| compound | cohesive energy [kJ/mol], experimental |
|---|---|
| Au (standard enthalpy of atomisation) | 368 |
| La (enthalpy of sublimation at 298 K, 298 K) | 431 |